As measured, NH4CrF3 (for Cr, 330 K) is found to have an effective paramagnetic moment of 4.9 μB.
As measured, YBa2Cu3O6.1 (polycrystal, tetragonal, fit includes temperature-independent susceptibility, for Cu) is found to have an effective paramagnetic moment of 0.62 μB.